- PbZr0.378Ti0.400W0.110Mg0.033Zn0.077O3 (ceramic, perovskite): ferroelectric Curie temperature (lab-measured) 250 °C
- Rb2Cd2(SO4)3 (langbeinite): ferroelectric Curie temperature (lab-measured) -144 °C
- K2ZnCl4: ferroelectric Curie temperature (lab-measured) 130 °C
- Bi0.7035Ba0.33Fe0.6499Ga0.0201Ti0.33O3 (nominal composition, Bi excess): ferroelectric Curie temperature (lab-measured) 454 °C
- K0.46Na0.46Li0.05Ag0.03Nb0.95Ta0.05O3 (ceramic, perovskite): ferroelectric Curie temperature (lab-measured) 438 °C
- BaTiO3 (ceramic, approximate; loss of piezoelectric activity): ferroelectric Curie temperature (lab-measured) 125 °C
- Dy2(MoO4)3 (β′, β′-β transition, metastable phase): ferroelectric Curie temperature (lab-measured) 145 °C
- Pb3MgNb2O9 (perovskite, relaxor, quoted as Curie temperature): ferroelectric Curie temperature (lab-measured) -15 °C
- Ba2Na3DyNb10O30: ferroelectric Curie temperature (lab-measured) 220 °C
- Tl2Cd2(SO4)3 (cubic I to monoclinic II transition): ferroelectric Curie temperature (lab-measured) -145 °C
- Ba5LaTi3Nb7O30: ferroelectric Curie temperature (lab-measured) -55 °C
- Pb0.5NbO3 (close to tetragonal tungsten bronze): ferroelectric Curie temperature (lab-measured) 570 °C
- PbTiO3: ferroelectric Curie temperature (lab-measured) 494 °C
- Ba0.7Sr0.3TiO3 (ceramic, tetragonal): ferroelectric Curie temperature (lab-measured) 35 °C
- Sr2NaNb5O15 (tetragonal tungsten bronze): ferroelectric Curie temperature (lab-measured) 270 °C
- PbBi3Ti2NbO12 (Bi4Ti3O12-related layered perovskite): ferroelectric Curie temperature (lab-measured) 290 °C
- Pb(Mg0.225Nb0.45Ti0.325)O3 (ceramic, perovskite, [001]-textured, 5 wt% PMN-PT templates): ferroelectric Curie temperature (lab-measured) 165 °C
- SbS0.96O0.04I: ferroelectric Curie temperature (lab-measured) 34 °C
- BiSI (SbSI type): ferroelectric Curie temperature (lab-measured) -160 °C
- Ba0.995La0.005TiO3 (ceramic, 0.5 mol% La-doped BaTiO3, liquid-phase doping): ferroelectric Curie temperature (lab-measured) 109 °C
- Pb(Mg0.2633Nb0.5267Ti0.21)O3: ferroelectric Curie temperature (lab-measured) 95 °C
- BaTiO3 (tetragonal perovskite, approximate, cubic-tetragonal transition on cooling): ferroelectric Curie temperature (lab-measured) 130 °C
- Pb(Sc0.5Ta0.5)0.55Ti0.45O3 (ceramic, perovskite): ferroelectric Curie temperature (lab-measured) 205 °C
- Li0.4845Nb0.5155Ti0.1O1.731 (Ti-doped congruent LiNbO3): ferroelectric Curie temperature (lab-measured) 1030 °C